Experimental results

In the laboratory, Cd (hexagonal, 298 K) shows an elastic constant C44 of 19.8 GPa.